Laboratory data

Task: give the experimental result for ThC2 (orthorhombic, alternative orthorhombic cell).
Answer: unit cell a = 8.233 Å, b = 10.555 Å, c = 4.201 Å

Task: give the experimental result for WTe2 (orthorhombic, 298 K).
Answer: unit cell a = 3.47 Å, b = 6.25 Å, c = 14.01 Å

Q: What unit cell has been measured for MoRh (B19, ordered, annealed at 950 C)?
A: a = 2.745 Å, c = 4.413 Å.

Task: give the experimental result for K2B4O7 (triclinic).
Answer: unit cell a = 6.46 Å

Task: give the experimental result for NbS3 (monoclinic, high-pressure form, prepared at 2 GPa and 700 C).
Answer: unit cell a = 9.68 Å, b = 3.37 Å, c = 14.83 Å

Task: give the experimental result for KClO3 (77 K).
Answer: unit cell a = 4.63 Å, b = 5.568 Å, c = 7.047 Å

Q: What unit cell has been measured for (NH4)4CeF8?
A: a = 13.02 Å, b = 6.66 Å, c = 13.61 Å.

Task: give the experimental result for C (carbyne C IX).
Answer: unit cell a = 9.44 Å, c = 12.5 Å

Q: What unit cell has been measured for Na2H2Mg5Si8O22F2 (amphibole)?
A: a = 9.65 Å, b = 17.92 Å, c = 5.27 Å.

Q: What unit cell has been measured for Ag8SiSe6 (β'', cubic or pseudocubic cell, symmetry uncertain, 298 K)?
A: a = 10.87 Å.

Task: give the experimental result for AgAuCd2 (Fm-3m, Heusler, 24.82 Ag, 25.11 Au, 50.07 at.% Cd).
Answer: unit cell a = 6.646 Å

Q: What unit cell has been measured for BaRuO3 (ceramic, 9R)?
A: a = 5.75 Å, c = 21.6 Å.

Task: give the experimental result for VO2 (P42/mnm, rutile, tetragonal high-temperature phase).
Answer: unit cell a = 4.53 Å, c = 2.869 Å

Task: give the experimental result for Pd3Sn2 (P63/mmc, partially filled NiAs type (B8), alloy with 40 at.% Sn).
Answer: unit cell a = 4.388 Å

Q: What unit cell has been measured for Cu2ZnGeS4 (orthorhombic)?
A: b = 6.48 Å.

Q: What unit cell has been measured for CdYb2Se4 (Fd-3m, spinel)?
A: a = 11.53 Å.

Q: What unit cell has been measured for Rh2O3 (II, orthorhombic Pbna, 298 K)?
A: a = 5.159 Å.

Task: give the experimental result for Ni2Si (high-temperature hexagonal).
Answer: unit cell a = 3.797 Å

Task: give the experimental result for Cs2PdF6 (Fm-3m, cubic).
Answer: unit cell a = 9 Å

Task: give the experimental result for RbAl(SO4)2(H2O)12 (Pa-3, H4_13 (alum)).
Answer: unit cell a = 12.22 Å

Q: What unit cell has been measured for Au2Bi (cF24)?
A: a = 7.96 Å.

Q: What unit cell has been measured for ZrSi2 (orthorhombic)?
A: a = 3.728 Å, b = 14.64 Å, c = 3.677 Å.

Q: What unit cell has been measured for CsCaF3 (perovskite, cubic or pseudocubic perovskite cell)?
A: a = 4.522 Å.

Q: What unit cell has been measured for Mn81.5Si18.5 (ν)?
A: a = 16.992 Å, b = 28.634 Å, c = 4.656 Å.